When PbSe (Fm-3m, clausthalite, 250 K) is measured, the thermal conductivity is 2 W/(m K). When Be3Al2Si6O18 (beryl) is measured, the thermal conductivity is 6.4 W/(m K). Researchers measured TiO2 (at theoretical density, 373 K) and found that its thermal conductivity is 6.53 W/(m K). When Li (Im-3m, bcc, 298.15 K) is measured, the thermal conductivity is 84.5 W/(m K). When ZnSe (F-43m, 500 K) is measured, the thermal conductivity is 8 W/(m K). When Co (200 K) is measured, the thermal conductivity is 120 W/(m K). When CaCO3 (calcite, along c, 83 K) is measured, the thermal conductivity is 29.3 W/(m K). Researchers measured Ni (99.94% pure, 573 K) and found that its thermal conductivity is 63.965 W/(m K).